In the laboratory, InSe (non-bonded Se-Se contact, for Se-Se) shows a bond length of 3.9 Å. According to lab measurements, Ce(IO3)4H2O (I1 site, one of several bonds, for I-O) has a bond length of 1.8 Å. According to lab measurements, MoO3 (shortest of several distances, for Mo-O) has a bond length of 1.7 Å. In the laboratory, Sc2O3 (for Sc-O) shows a bond length of 2.1 Å. According to lab measurements, TbSe (Fm-3m, NaCl type (B1), for Tb-Se) has a bond length of 2.9 Å. According to lab measurements, SiO2 (P42/mnm, stishovite, approximate, mean of six bonds, for Si-O) has a bond length of 1.8 Å. According to lab measurements, CsH3(SeO3)2 (phase I, shortest Cs-O contact, Cs-O(5), for Cs-O, 298 K) has a bond length of 3.1 Å. In the laboratory, MnTe (NiAs type, for Mn-Te) shows a bond length of 2.9 Å.